Measurements on ScFe2 (P63/mmc, C14 Laves (MgZn2 type), single six-line fit, average over Fe sites, for Fe, 78 K) yield a hyperfine field of 197 kOe.

Measurements on Fe79P16B5 (amorphous, average of field distribution, epsilon-type short-range order, for Fe, 300 K) yield a hyperfine field of 248 kOe.

Measurements on Ni (Mn impurity in Ni, for Mn, 298 K) yield a hyperfine field of 293 kOe.

By experiment, one obtains for Fe2.9Sn0.1O4 (powder, Sn4+ on B site, for Sn, 80 K) a hyperfine field of 229 kOe.

By experiment, one obtains for SnCo2O4 (Fd-3m, polycrystal, inverse spinel, 119Sn nucleus, from fit to unresolved lines, for Sn, 4.2 K) a hyperfine field of 80 kOe.

By experiment, one obtains for FeCO3 (for Fe, 4.2 K) a hyperfine field of 170 kOe.

Measurements on Zr0.9Ti0.1Fe2 (for Fe, 300 K) yield a hyperfine field of 194 kOe.

By experiment, one obtains for CuCr2Se4 (Fd-3m, spinel, A site, zero applied field, extrapolated to 0 K, for Cu, 0 K) a hyperfine field of 71 kOe.

By experiment, one obtains for Sr2FeMoO6 (polycrystal, tetragonal double perovskite, Fe on ordered site, strongly disordered, annealed 960 C, for Fe, 10 K) a hyperfine field of 480 kOe.

Measurements on Eu1.5Y0.5PdSi3 (powder, R2 site, for Eu, 2 K) yield a hyperfine field of 272 kOe.

By experiment, one obtains for CoFeF5(H2O)2 (Fe3+ site, for Fe, 4.2 K) a hyperfine field of 536 kOe.

Measurements on Fe (dilute substitutional Cs-133 impurity in Fe, implanted Xe-133 source, for Cs) yield a hyperfine field of 280 kOe.

By experiment, one obtains for Rh2MnGe (Fm-3m, L2_1 Heusler, 2 at% Sn substituted at Ge site, for Sn, 295 K) a hyperfine field of 42 kOe.

By experiment, one obtains for Fe3B (saturation value, one of three Fe sites, for Fe) a hyperfine field of 242 kOe.

Measurements on Fe (for Fe) yield a hyperfine field of 340 kOe.

Measurements on GdPt2Si2 (for Gd, 4.1 K) yield a hyperfine field of 276 kOe.

Measurements on Sm3Fe5O12 (garnet, octahedral site, for Fe, 303 K) yield a hyperfine field of 494 kOe.

Measurements on Fe2F5(H2O)7 (Fe3+ first of two fitted sites, for Fe, 1.3 K) yield a hyperfine field of 561 kOe.

By experiment, one obtains for Y3Fe5O12 (dilute Cu2+ dopant on octahedral a-site, Ge4+ co-doped, average of very broad spectrum, approximate, for Cu, 4.2 K) a hyperfine field of 195 kOe.

By experiment, one obtains for Ni (at impurity nucleus in host metal, for Cu, 290 K) a hyperfine field of 47.2 kOe.

Measurements on Fe (Im-3m, powder, bcc α, α-Fe phase in ball-milled Cu-30 at% Fe, for Fe, 298 K) yield a hyperfine field of 332 kOe.

Measurements on Sm (dilute Eu impurity in Sm metal, negative sign, for Eu) yield a hyperfine field of 310 kOe.

By experiment, one obtains for MnSb (for Mn, 273 K) a hyperfine field of 222 kOe.

Measurements on Fe3O4 (Fd-3m, magnetite, tetrahedral A site, for Fe, 300 K) yield a hyperfine field of 500 kOe.

Measurements on FeCl2(H2O)4 (component along local z axis, for Fe) yield a hyperfine field of 266 kOe.

By experiment, one obtains for (NH4)2FeF5 (α, for Fe, 4.2 K) a hyperfine field of 360 kOe.

Measurements on Fe3O4 (Fd-3m, film, spinel, B-site Fe2.5+, surface layers of 100 nm film, for Fe) yield a hyperfine field of 454.8 kOe.

Measurements on Fe3O4 (magnetite, octahedral site, averaged Fe2+/Fe3+, for Fe, 290 K) yield a hyperfine field of 453 kOe.

By experiment, one obtains for Fe (at dilute Rh impurity nuclei (103Rh) in iron, for Rh, 273 K) a hyperfine field of 524.65 kOe.

By experiment, one obtains for Fe (at impurity nucleus in host metal, for Cu, 273 K) a hyperfine field of 212.7 kOe.

By experiment, one obtains for EuAl4 (for Eu, 1.8 K) a hyperfine field of 290 kOe.

Measurements on Fe (dilute substitutional Eu-151 impurity in Fe, high-field site, implanted Gd-151 source, for Eu) yield a hyperfine field of 1500 kOe.